Experiments find that GdFeSi (P4/nmm, PbFCl type) has a Curie-Weiss temperature of 165 K.
Experiments find that UCr2Si2 (I4/mmm, ThCr2Si2 type) has a Curie-Weiss temperature of -6 K.
Experiments find that GdCr4Al8 (I4/mmm, ThMn12 type) has a Curie-Weiss temperature of -9 K.
Experiment gives CeMn4Al8 (I4/mmm, ThMn12 type) a Curie-Weiss temperature of 8 K.
Experiments find that (NH4)2Co(SO4)2(H2O)6 has a Curie-Weiss temperature of -22 K.
Experiments find that LaMnO3 has a Curie-Weiss temperature of 40 K.
Experiment gives TbNi2B2C (along c) a Curie-Weiss temperature of -60 K.
Experiments find that LaMnO3 (Pnma, orthorhombic perovskite) has a Curie-Weiss temperature of 46 K.
Experiment gives UCd11 (high-temperature Curie-Weiss fit) a Curie-Weiss temperature of -23 K.
Experiments find that Ce has a Curie-Weiss temperature of -37 K.
Experiments find that (Gd(H2O)3)3(GdMo12O42)(H2O)3 (Curie-Weiss fit, 5-300 K) has a Curie-Weiss temperature of -1.8 K.
Experiment gives K2UF6 (Curie-Weiss law not obeyed over whole 74-300 K range) a Curie-Weiss temperature of -108 K.
Experiment gives NH4NiCl3 (hexagonal) a Curie-Weiss temperature of -78 K.
Experiments find that CeNi2Sn2 has a Curie-Weiss temperature of -58 K.
Experiments find that Mn0.6Mg0.8Al1.6O4 (Fd-3m, cubic spinel, from susceptibility at 80-340 K) has a Curie-Weiss temperature of -91 K.
Experiments find that Ni has a Curie-Weiss temperature of 651 K.
Experiments find that CoCl2(H2O)6 has a Curie-Weiss temperature of -2 K.
Experiments find that TbCu2In (Fm-3m, L2_1 (Heusler)) has a Curie-Weiss temperature of -33 K.
Experiment gives Fe (α) a Curie-Weiss temperature of 1090 K.
Experiments find that Ni has a Curie-Weiss temperature of 649 K.
Experiment gives Dy (fit 250-430 K) a Curie-Weiss temperature of 157 K.
Experiment gives Cu(NH4)2Cl4(H2O)2 a Curie-Weiss temperature of 0.95 K.
Experiments find that GdB6 (Pm-3m, CaB6 type) has a Curie-Weiss temperature of -55 K.
Experiment gives Au0.98Fe0.02 (quenched spin-glass alloy, Curie-Weiss fit just above T0) a Curie-Weiss temperature of -1 K.
Experiments find that ZnMn2O4 has a Curie-Weiss temperature of -420 K.
Experiments find that Fe2(SO4)3 (fit to data above 0 C) has a Curie-Weiss temperature of -80 K.
Experiments find that Na4Ir3O8 (hyper-kagomé) has a Curie-Weiss temperature of -650 K.
Experiments find that NdS (Fm-3m, cubic) has a Curie-Weiss temperature of -24 K.
Experiment gives UHg2 (P6/mmm, AlB2 type) a Curie-Weiss temperature of -200 K.
Experiment gives GdRh3 a Curie-Weiss temperature of 53 K.
Experiments find that DyNi2P2 has a Curie-Weiss temperature of 5 K.
Experiment gives MnSiO3 (triclinic) a Curie-Weiss temperature of -45 K.